Laboratory data

## Li (300 K)
Measured results
elastic constant C44: 8.8 GPa

## KAl3Si3O10(OH)2 (muscovite)
Measured results
elastic constant C44: 16 GPa

## C (Fd-3m, diamond, 250.2 K)
Measured results
elastic constant C44: 578 GPa

## GaP (cubic)
Measured results
elastic constant C44: 70 GPa

## InSb (cubic, 298 K)
Measured results
elastic constant C44: 30 GPa

## Pd
Measured results
elastic constant C44: 71 GPa

## SrTiO3
Measured results
elastic constant C44: 124 GPa

## PrB6 (200 K)
Measured results
elastic constant C44: 67 GPa

## Rb (298 K)
Measured results
elastic constant C44: 1.6 GPa

## AlAs (F-43m, zinc blende, 300 K)
Measured results
elastic constant C44: 60 GPa

## CsI (Pm-3m, CsCl type, 298 K)
Measured results
elastic constant C44: 6.3 GPa

## TeO2 (P41212, paratellurite)
Measured results
elastic constant C44: 26 GPa

## SiO2 (α-quartz, 773 K)
Measured results
elastic constant C44: 44 GPa

## NaBr (Fm-3m, NaCl type, 298 K)
Measured results
elastic constant C44: 9.9 GPa

## CdS (P63mc, wurtzite, adiabatic, 300 K)
Measured results
elastic constant C44: 15 GPa

## W (cubic, 298 K)
Measured results
elastic constant C44: 157 GPa

## C (graphite)
Measured results
elastic constant C44: 4.6 GPa

## (NH4)2SO4 (293 K)
Measured results
elastic constant C44: 10 GPa

## B2O3 (amorphous, 296 K)
Measured results
elastic constant C44: 5.9 GPa

## VN (film, cubic, epitaxial (001) film on MgO)
Measured results
elastic constant C44: 133 GPa